Q: What activation energy of diffusion has been measured for Au (monovacancy contribution to self-diffusion, for Au)?
A: 1.74 eV.

Task: give the experimental result for Si (for Tl).
Answer: activation energy of diffusion 3.9028 eV

Task: give the experimental result for Si (for Ge, 1148 to 1573 K).
Answer: activation energy of diffusion 5.35 eV

Task: give the experimental result for SiO2 (amorphous, fused silica, for He, 297 to 573 K).
Answer: activation energy of diffusion 0.242 eV

Q: What activation energy of diffusion has been measured for Si (for Si)?
A: 5 eV.

Task: give the experimental result for Sn (polycrystal, for Sn, 403 to 498 K).
Answer: activation energy of diffusion 0.9887 eV

Q: What activation energy of diffusion has been measured for Al2O3 (R-3c, α, self-diffusion, attributed to extrinsic mechanism, for O)?
A: 6.37 eV.

Task: give the experimental result for Ge (for Co, 1023 to 1123 K).
Answer: activation energy of diffusion 1.12 eV

Q: What activation energy of diffusion has been measured for Cu (substitutional impurity, for Zn)?
A: 2 eV.

Q: What activation energy of diffusion has been measured for Mg2SiO4 (olivine, O1 site, for O, 1423 to 1873 K)?
A: 3.32 eV.

Q: What activation energy of diffusion has been measured for Ge (for Li, 423 to 1124 K)?
A: 0.5117 eV.

Task: give the experimental result for Al (bulk self-diffusion, for Al).
Answer: activation energy of diffusion 1.4 eV

Q: What activation energy of diffusion has been measured for InAs (F-43m, zincblende, for S)?
A: 2.2 eV.

Q: What activation energy of diffusion has been measured for InSb (approximate, for Fe)?
A: 0.25 eV.

Q: What activation energy of diffusion has been measured for Mo (for Nb)?
A: 4.6833 eV.

Task: give the experimental result for Si (for K, 1013 to 1073 K).
Answer: activation energy of diffusion 0.76 eV

Q: What activation energy of diffusion has been measured for ZnSe (for Al, 1073 to 1373 K)?
A: 1.8 eV.

Task: give the experimental result for Nb (Im-3m, bcc, first term of two-exponential fit, for Nb, 1353 to 2693 K).
Answer: activation energy of diffusion 3.62 eV

Task: give the experimental result for Si (for W, 1126 to 1576 K).
Answer: activation energy of diffusion 2.2 eV

Task: give the experimental result for Si (intrinsic diffusion conditions, for B).
Answer: activation energy of diffusion 3.69 eV

Task: give the experimental result for Nb (Im-3m, bcc, for N).
Answer: activation energy of diffusion 1.5754 eV

Task: give the experimental result for SiC (α, n-type, for Al, 2073 to 2523 K).
Answer: activation energy of diffusion 4.9 eV

Q: What activation energy of diffusion has been measured for Na (for Na)?
A: 0.45 eV.

Task: give the experimental result for AgCl (for Li, 523 to 673 K).
Answer: activation energy of diffusion 1.04 eV